Values from experiment

VO (Fm-3m, rock salt) | measured | unit cell a = 4.062 Å
Cu2PbSiS4 (α, trigonal) | measured | unit cell a = 6.051 Å